composition, source, defect level below the conduction band [eV]
"Si (substitutional, for Ni)", experimental, 0.41
"NaCl (optical ionisation threshold, not thermal depth, for F' centre (two electrons at an anion vacancy))", experimental, 1.2
"Si (donor, interstitial Ta, for Ta)", experimental, 0.58
"SiC (P63mc, 4H, acceptor (0/-), originally assigned as double acceptor, for W)", experimental, 0.17